Laboratory data

BaTiO3 (tetragonal, point group 4mm, in the basal plane, 303 K) by measurement -> refractive index 2.437
ZnTe (film, visible light) by measurement -> refractive index 3.2
CaZrSi2O7 (at 589 nm, least principal value) by measurement -> refractive index 1.72
Ca(H2PO4)2 (at 589 nm, greatest principal value) by measurement -> refractive index 1.601
MgAl10O16 (at 589 nm, spinel, synthetic, MgO.5Al2O3) by measurement -> refractive index 1.729
ZrO2 (P21/c, at 589 nm, baddeleyite, natural mineral, greatest principal value) by measurement -> refractive index 2.2
H2O (at 550 nm, ice) by measurement -> refractive index 1.31
CsBr (at 1000 nm, 293 K) by measurement -> refractive index 1.6779
PbS2O6(H2O)4 (at 672 nm, rhombohedral, along c) by measurement -> refractive index 1.65
Na4(SO4)(CO3) (at 589 nm, burkeite, greatest principal value) by measurement -> refractive index 1.493
Ca8Si3O14(H2O)3 (at 589 nm, greatest principal value) by measurement -> refractive index 1.636
C (film, visible region, ion-beam-deposited insulating diamond-like carbon) by measurement -> refractive index 2